## TaB2 (P6/mmm, AlB2 type)
Experimental results
microindentation hardness: 2500 kgf/mm²

## Cr7C3 (orthorhombic, 50 g load)
Experimental results
microindentation hardness: 1450 kgf/mm²

## CrN (face-centred cubic)
Experimental results
microindentation hardness: 1093 kgf/mm²

## Ni (film, deposited at 260 °C, grain size 3.7 um, 298 K)
Experimental results
microindentation hardness: 125 kgf/mm²